By experiment, one obtains for CsVCl3 a melting point of 1080 °C.
Measurements on ZnSO4(H2O)7 yield a melting point of 50 °C.